Measured properties

K2SeBr6 (Fm-3m, K2PtCl6 type) | measured | unit cell a = 10.36 Å
Mn1.8725Fe1.1275O4 (Fd-3m, spinel, quenched from 1400 C in 0.001 atm O2) | measured | unit cell a = 8.528 Å
Cu2Te (Fm-3m, anti-CaF2 type) | measured | unit cell a = 6.11 Å
Ni2P (P-62m, Fe2P type) | measured | unit cell c = 3.389 Å
SrCrO4 | measured | unit cell a = 7.08 Å, b = 7.394 Å, c = 6.755 Å
BeTe (cF8) | measured | unit cell a = 5.62 Å
ZnAl2Te4 (tetragonal) | measured | unit cell a = 8.42 Å, c = 24.182 Å
Cu0.2Mg0.8O (powder) | measured | unit cell a = 4.219 Å
Fe (cubic) | measured | unit cell a = 2.866 Å
PrVO3 (orthorhombic perovskite, Pbnm, 298 K) | measured | unit cell a = 5.474 Å, b = 5.572 Å, c = 7.76 Å
Eu2O3 (Ia-3, cubic C-type (bixbyite)) | measured | unit cell a = 10.869 Å
Na2Co3(OH)2(VO4)2 | measured | unit cell a = 14.585 Å, b = 5.955 Å, c = 5.141 Å
Ce3Cl(SiS4)2 (monoclinic) | measured | unit cell b = 7.71 Å
CsZnTiF6 (Fd-3m, RbNiCrF6 type) | measured | unit cell a = 10.498 Å
Cr2Ti (P63/mmc, MgZn2 type (C14), high-temperature form) | measured | unit cell a = 4.932 Å, c = 7.961 Å
Ca7Ga1.33N4 (orthorhombic) | measured | unit cell a = 11.474 Å, b = 12.08 Å, c = 3.636 Å